What is the band gap of Cu₂ZnSiTe₄? It is 1.47 eV.

What is the band gap of LuCu₂Si₂? It has none, as it is a metal.